Experimental results

formula, source, optical gap [eV]
"Sb2Se3 (film, indirect, polycrystalline film, optical absorption)", lab-measured, 1.15
"CdS (converted from 512 nm absorption, optical absorption edge)", lab-measured, 2.42
"LiInSe2 (as-grown, optical transmission, 80 K)", lab-measured, 3.04
"GeS (orthorhombic, indirect allowed fit (square-root law), optical absorption)", lab-measured, 1.56
"LiYF4 (from absorption maximum at 116 nm, Ho-doped crystal, VUV absorption)", lab-measured, 10.69
"La0.9Ca0.1MnO3 (ceramic, direct, UV-vis absorption)", lab-measured, 1.73
"CdS (film, cubic (zincblende), chemical bath deposited on ITO, annealed in N2 at 250 C, optical transmission and reflection, 298 K)", lab-measured, 2.38
"Ge2Sb2Te5 (film, fcc, approximate, from dispersion fit, highly conducting p-type, ellipsometry and optical absorption)", lab-measured, 0.5